Pd (quasi-isotropic, 298 K) by measurement -> shear modulus 46 GPa
CaGeO3 (perovskite, isotropic aggregate value) by measurement -> shear modulus 109 GPa